[measured] Nb0.26Ti0.7Ta0.04: superconducting temperature = 9.9 K
[measured] Bi2Sr2CaCu2O8.15: superconducting temperature = 91 K
[measured] CeIrIn5 (tetragonal, resistive transition, above bulk Tc): superconducting temperature = 1.2 K
[measured] CePt3Si (P4mm, tetragonal P4mm, sample dependent, possibly 0.5 K): superconducting temperature = 0.75 K
[measured] RhAs: superconducting temperature = 0.58 K
[measured] YBa2Cu3O7 (oxygen-deficient, O7-delta, delta unspecified; approximate): superconducting temperature = 92 K
[measured] Y3Ru4Ge13 (Pm-3n, Pm-3n cubic): superconducting temperature = 2.8 K
[measured] GdMo6S8 (PbMo6S8 type): superconducting temperature = 1.4 K
[measured] Nb0.995Sn0.005 (arc-melted, homogenized at 1200 C): superconducting temperature = 8.8 K
[measured] TlBa2Ca3Cu4O10.5 (Tl1234, mid-resistance): superconducting temperature = 121 K
[measured] TlBa2Ca0.8Y0.2Cu2O7 (ceramic): superconducting temperature = 103 K
[measured] Nb0.2Mo0.3Ru0.3Rh0.1Pd0.1 (P63/mmc, hcp, nominal composition, trace secondary phase): superconducting temperature = 6.1 K
[measured] ZrGe2 (Cmcm, ZrSi2 type, oC12): superconducting temperature = 0.3 K
[measured] LaRhSi2 (oC16 (CeNiSi2 type)): superconducting temperature = 3.4 K
[measured] Fe3Th7 (P63mc, D10_2): superconducting temperature = 1.9 K
[measured] PtTi3 (A15): superconducting temperature = 0.58 K
[measured] TlBa2Ca2Cu3O8.5: superconducting temperature = 110 K
[measured] V3Ge (Pm-3n, film, A15, heavily damaged by 2 MeV 4He irradiation to saturation): superconducting temperature = 1 K
[measured] Zn (P63/mmc, hcp): superconducting temperature = 0.88 K
[measured] YBa2Cu3O7 (film, epitaxial, oxygen slightly deficient): superconducting temperature = 90 K
[measured] LuNi2B2C: superconducting temperature = 17 K
[measured] PrOs4Sb12 (Im-3, filled skutterudite): superconducting temperature = 1.8 K
[measured] Ce2CoIn8: superconducting temperature = 0.4 K
[measured] NbPS: superconducting temperature = 12 K
[measured] SNBr0.4 (brominated polymeric (SN)x): superconducting temperature = 0.35 K
[measured] Al5Nb24V5Zr31Ti35 (Im-3m, polycrystal, bcc, arc-melted, nominal composition): superconducting temperature = 5.5 K
[measured] GdBa2Cu3O7 (nominal O7-δ): superconducting temperature = 94 K
[measured] Tl2Ba2CaCu2O8 (Tl-2212, highest reported, nominal oxygen content): superconducting temperature = 110 K
[measured] BaFe1.914Pd0.086As2 (122-type): superconducting temperature = 18 K
[measured] Ga: superconducting temperature = 1.1 K
[measured] La1.8Sr0.2CuO4 (transition midpoint, approximate): superconducting temperature = 33 K
[measured] Zr0.74Nb0.26C (Fm-3m, NaCl type): superconducting temperature = 3.6 K